trimagnesium diarsenide
Forbidden gap: 2.6 eV

dimagnesium silicide (Mg2Si)
Forbidden gap: 0.78 eV